Reported measurements

[measured] InSb (for Ag, 713 to 783 K): activation energy of diffusion = 0.25 eV
[measured] Si (negative-defect term, proportional to n/ni, for P): activation energy of diffusion = 4 eV
[measured] Nb (bcc, high-temperature region, above about room temperature, for H): activation energy of diffusion = 0.11 eV
[measured] Mg (anisotropic, for Mg): activation energy of diffusion = 1.4 eV
[measured] Y (from relaxation near 500 K, for H, 500 K): activation energy of diffusion = 0.51 eV
[measured] Fe (Im-3m, bcc, for Fe): activation energy of diffusion = 2.5 eV
[measured] NaCl (for Cl, 793 to 1013 K): activation energy of diffusion = 2.1 eV
[measured] Si (for Al): activation energy of diffusion = 3.2 eV
[measured] Ge (for As, 853 to 1173 K): activation energy of diffusion = 2.4 eV
[measured] Fe (Fm-3m, γ, fcc, self-diffusion, for Fe): activation energy of diffusion = 2.8 eV
[measured] SiO2 (amorphous, film, implanted, wet oxygen ambient, for Sb): activation energy of diffusion = 2.2 eV
[measured] GaAs (intrinsic, 1 atm arsenic vapour pressure, above 736 C, for Ga): activation energy of diffusion = 3.7 eV
[measured] MgAl2O4 (Fd-3m, spinel, 28Mg tracer, for Mg): activation energy of diffusion = 3.7 eV
[measured] NiO (lattice diffusion, via interstitials, for O): activation energy of diffusion = 5.6 eV
[measured] ZnO (for Al): activation energy of diffusion = 2.7 eV
[measured] Zn (P63/mmc, polycrystal, hcp, for Zn, 598 to 678 K): activation energy of diffusion = 0.88 eV
[measured] Si (for Li, 673 to 773 K): activation energy of diffusion = 0.66 eV
[measured] Ge (for Ge, 1039 to 1201 K): activation energy of diffusion = 3 eV
[measured] Pd80Si20 (amorphous, metallic glass, same value given for Pd77.5Cu6Si16.5 glass, for H): activation energy of diffusion = 0.25 eV
[measured] Si (for As): activation energy of diffusion = 3.9 eV
[measured] Cu (self-diffusion, for Cu): activation energy of diffusion = 2.1 eV
[measured] Ge (for Ag, 1050 to 1190 K): activation energy of diffusion = 0.45 eV
[measured] TiAl (γ, 53-56 at.% Al, for Al): activation energy of diffusion = 3.7 eV
[measured] Fe (Im-3m, α, line through highest measured values, data widely scattered, for H): activation energy of diffusion = 0.047 eV